Laboratory data

## KCl
Experimental results
thermal conductivity: 6.69 W/(m K)

## Bi (lattice part, binary direction, approximate, along a, 80 K)
Experimental results
thermal conductivity: 17 W/(m K)

## Mo (40 K)
Experimental results
thermal conductivity: 345 W/(m K)

## C (Fd-3m, diamond, type I, approximate, 298 K)
Experimental results
thermal conductivity: 950 W/(m K)

## Zr (173 K)
Experimental results
thermal conductivity: 27.35 W/(m K)

## MgO (corrected to zero porosity, 373 K)
Experimental results
thermal conductivity: 36 W/(m K)

## KGd(WO4)2 (wolframite type, along a)
Experimental results
thermal conductivity: 2.6 W/(m K)

## Zr2O(PO4)2 (ceramic, β, about 96% dense, 1323 K)
Experimental results
thermal conductivity: 1.84 W/(m K)

## LiH (98% pure, in hydrogen, 323 K)
Experimental results
thermal conductivity: 12.5 W/(m K)

## ZrC (cubic, 300 to 700 K)
Experimental results
thermal conductivity: 30 W/(m K)

## AlN (ceramic, 5 wt% Y2O3 sintering aid, not annealed, 298 K)
Experimental results
thermal conductivity: 174 W/(m K)

## Be (400 K)
Experimental results
thermal conductivity: 161 W/(m K)

## Ti3AlC2 (ceramic, hexagonal MAX phase, 298 K)
Experimental results
thermal conductivity: 40 W/(m K)

## AlSb (p-type, Hall constant 7.0 cm3/C at 300 K, 80 K)
Experimental results
thermal conductivity: 210 W/(m K)

## B4C
Experimental results
thermal conductivity: 29.3 W/(m K)

## Bi2Te2.5Se0.5 (total, p-type)
Experimental results
thermal conductivity: 1.19 W/(m K)

## NiO (nonporous, 1073 K)
Experimental results
thermal conductivity: 4.605 W/(m K)

## Bi2Se3
Experimental results
thermal conductivity: 1.4 W/(m K)

## Si (film, mixed 28Si/29Si isotope alloy, annealed multilayer)
Experimental results
thermal conductivity: 79 W/(m K)

## Si3N4 (573 K)
Experimental results
thermal conductivity: 62.8 W/(m K)

## SiC (ceramic, sintered, typical value, density 3.10 g/cm3)
Experimental results
thermal conductivity: 70 W/(m K)

## ZrB2
Experimental results
thermal conductivity: 69.9 W/(m K)

## Al (rolled, 293 K)
Experimental results
thermal conductivity: 209.4 W/(m K)

## Al2O3 (ceramic, purity above 99.5%, 298 K)
Experimental results
thermal conductivity: 33 W/(m K)